PrBa2Cu3O7 (polycrystal, approximate; annealed in oxygen, oxygen content nominal (printed as Oy)) | experimental | Néel temperature 16 K
NdBaMn2O6 (A-site-ordered double perovskite) | experimental | Néel temperature 235 K
Eu | experimental | Néel temperature 95 K
CeB6 (zero magnetic field) | experimental | Néel temperature 2.4 K
DyFeO3 (Pnma, orthorhombic perovskite (Pbnm), Fe sublattice, weakly ferromagnetic by canting, for Fe) | experimental | Néel temperature 650 K
PrBa2Cu3O6.95 (Pr sublattice ordering) | experimental | Néel temperature 17 K
TmRh4B4 (P42/nmc, CeCo4B4 type) | experimental | Néel temperature 0.4 K
Na2NiCrF7 | experimental | Néel temperature 4 K
La1.5Ca0.5Co0.97Cr0.03O4 (nominal composition) | experimental | Néel temperature 52 K
Ba(Fe0.961Rh0.039)2As2 | experimental | Néel temperature 56 K
ErCu6Al6 (I4/mmm, ThMn12 type) | experimental | Néel temperature 2.6 K
RuSr2GdCu2O8 (P4/mmm, Gd spin order) | experimental | Néel temperature 2.5 K
Cr2As | experimental | Néel temperature 423 K
CoF2 | experimental | Néel temperature 37 K
Fe9(PO4)O8 | experimental | Néel temperature 217 K
ScMnO3 (P63cm, hexagonal) | experimental | Néel temperature 129 K
Ho2PdSi3 | experimental | Néel temperature 6 K
LaMnO3 (A-type order, approximate) | experimental | Néel temperature 140 K
YbCrO3 (magnetic ordering temperature, weak ferromagnet) | experimental | Néel temperature 118 K
SmMnO3 (perovskite, ordering of Mn moments) | experimental | Néel temperature 60 K
(NH4)Fe3(SO4)2(OH)6 (R-3m, jarosite) | experimental | Néel temperature 62 K
NiCrO3 (approximate) | experimental | Néel temperature 250 K
Cd2Os2O7 (Fd-3m, pyrochlore, with metal-insulator transition) | experimental | Néel temperature 225 K
LiCrO2 (R-3m, ordered NaCl type) | experimental | Néel temperature 62 K